compound	size of the valence band offset (measured) [meV]
GaAs (derived from conduction offset and gap difference, with Ga0.48Al0.52As, 77 K)	288